{"formula": "BaF2 (interstitial component, for F, 298 to 1200 K)", "source": "experimental", "activation energy of diffusion [eV]": 0.77}
{"formula": "InP (deep low-concentration part of profile, plated Ag source, large uncertainty, for Ag)", "source": "experimental", "activation energy of diffusion [eV]": 0.59}